Measured properties

ErP5O14 (type III) by measurement -> unit cell a = 8.712 Å, b = 12.68 Å, c = 8.919 Å